Q: What Debye temperature has been measured for Fe (from specific heat at half the Dulong-Petit value, calorimetric)?
A: 420 K.

Q: What Debye temperature has been measured for SiC (α)?
A: 1200 K.

Task: give the experimental result for Al (polycrystal, from polycrystalline elastic constants, isotropic averaging, elastic).
Answer: Debye temperature 399 K

Task: give the experimental result for Fe (from room-temperature elastic constants, elastic, 298 K).
Answer: Debye temperature 461 K

Task: give the experimental result for KI (Fm-3m, NaCl structure, from elastic constants, zero pressure, elastic).
Answer: Debye temperature 125 K

Task: give the experimental result for Al70Cu15Ru15 (icosahedral quasicrystal, Mackay-type, calorimetric).
Answer: Debye temperature 500 K

Task: give the experimental result for Re (low-temperature value).
Answer: Debye temperature 416 K

Q: What Debye temperature has been measured for NaCl (Fm-3m, rock salt, Hill average of measured single-crystal constants, elastic, 297 K)?
A: 306 K.

Q: What Debye temperature has been measured for Fe2O3 (low-temperature limit, calorimetric)?
A: 660 K.

Task: give the experimental result for LaAg (cubic, calorimetric).
Answer: Debye temperature 125 K

Task: give the experimental result for Na (high-temperature value, from about a third of theta to theta, resistivity).
Answer: Debye temperature 195 K

Task: give the experimental result for Ag (from specific heat between 1/3 and 2/3 of theta, calorimetric).
Answer: Debye temperature 220 K

Task: give the experimental result for Ni75Al19Nb6 (power series expansion method, elastic).
Answer: Debye temperature 474 K

Task: give the experimental result for VO2 (calorimetric, 150 to 300 K).
Answer: Debye temperature 750 K

Task: give the experimental result for Si (Fd-3m, diamond).
Answer: Debye temperature 628 K

Q: What Debye temperature has been measured for Au (θ_D(-2), from the inverse-second frequency moment)?
A: 164 K.

Q: What Debye temperature has been measured for Cd (cph, 298 K)?
A: 221 K.

Q: What Debye temperature has been measured for Si (Fd-3m, diamond, approximate, temperature dependent)?
A: 570 K.

Q: What Debye temperature has been measured for Au (calorimetric, 0 K)?
A: 165 K.

Task: give the experimental result for W (low-temperature limit, calorimetric).
Answer: Debye temperature 400 K

Task: give the experimental result for NH4Cl (solid, elastic).
Answer: Debye temperature 270 K

Q: What Debye temperature has been measured for GaP (F-43m, zincblende, 0 K)?
A: 460 K.

Task: give the experimental result for Ba8Ni2.7Si43.3 (Pm-3n, clathrate type-I, calorimetric).
Answer: Debye temperature 460 K

Task: give the experimental result for C8KH0.8 (calorimetric).
Answer: Debye temperature 350 K